| compound | bond length [Å], lab-measured |
|---|---|
| Ca3Fe2Si3O12 (Ia-3d, garnet, octahedral Fe3+ site, for Fe-O) | 2 |
| K6Mo7O22(O2)2(H2O)8 (within peroxo ligand, for O-O) | 1.4 |